Experiments find that Sn (β, white, 298 K) has a heat capacity of 26.99 J/(mol K). Experiment gives Ca(NO3)2(H2O)4 a heat capacity of 346 J/(mol K). Experiment gives Bi (293 K) a heat capacity of 25.7 J/(mol K). Experiment gives C (Fd-3m, polycrystal, diamond) a heat capacity of 6.31 J/(mol K). Experiment gives KAl3Si3O10(OH)2 (muscovite) a heat capacity of 342 J/(mol K). Experiment gives CsCl (Pm-3m, CsCl type, 293 K) a heat capacity of 52.5 J/(mol K). Experiments find that Be2SiO4 (298 K) has a heat capacity of 95.6 J/(mol K). Experiment gives S (crystalline, 273 to 373 K) a heat capacity of 22.4 J/(mol K). Experiment gives Zn (hexagonal, 298 K) a heat capacity of 25.4 J/(mol K). Experiment gives Na2SO4 (298 K) a heat capacity of 128.35 J/(mol K). Experiments find that Fe2O3 (hematite) has a heat capacity of 95 J/(mol K). Experiment gives U (mean over range, 273 to 373 K) a heat capacity of 27.89 J/(mol K).